Ag0.665Au0.134Pd0.204 (ternary interdiffusion coefficient, direct term, Ag as dependent component, for Pd, 1313 K) was studied experimentally, and its diffusion coefficient equals 6.74e-09 cm²/s. SiO2 (amorphous, for P, 1273 K) was studied experimentally, and its diffusion coefficient equals 8.1e-14 cm²/s. As measured, Fe (γ, self-diffusion, for Fe, 1373 K) is found to have a diffusion coefficient of 9e-12 cm²/s. LiCoO2 (R-3m, α-NaFeO2 type, for Li, 298 K) was studied experimentally, and its diffusion coefficient equals 5e-09 cm²/s. GeO2 (film, 1 atm N2, 10 s anneal, initial interface assumed abrupt, for O, 923 K) was studied experimentally, and its diffusion coefficient equals 8e-14 cm²/s. As measured, CoTe (P63/mmc, NiAs type, for Co, 683 K) is found to have a diffusion coefficient of 1.6e-09 cm²/s. Pb (for Pb, 511 K) was studied experimentally, and its diffusion coefficient equals 8.4e-12 cm²/s. NaAlSi2O6(H2O) (analcime, for H2O, 298 K) was studied experimentally, and its diffusion coefficient equals 2e-13 cm²/s. As measured, Ge (for Ag, 983 K) is found to have a diffusion coefficient of 5e-07 cm²/s. As measured, Pr1.9Ni0.75Cu0.25O4 (K2NiF4 type, tracer diffusion, 0.2 bar O2, oxygen-excess, for O, 973 K) is found to have a diffusion coefficient of 2e-06 cm²/s. Si (some tabulated values extrapolated from lower temperatures, for Li, 1473 K) was studied experimentally, and its diffusion coefficient equals 1.8e-05 cm²/s. As measured, Si (for Cu, 973 K) is found to have a diffusion coefficient of 4.3e-05 cm²/s.